{"formula": "VO2 (O 1s, for O)", "source": "experimental", "core-level binding energy [eV]": 529.9}
{"formula": "Cu (L3 edge (2p3/2), for Cu)", "source": "experimental", "core-level binding energy [eV]": 932.5}
{"formula": "In (3p1/2, for In)", "source": "experimental", "core-level binding energy [eV]": 702}
{"formula": "EuAl2 (3d5/2, scale normalized to Eu2O3 at 1136.3 eV, for Eu)", "source": "experimental", "core-level binding energy [eV]": 1126.7}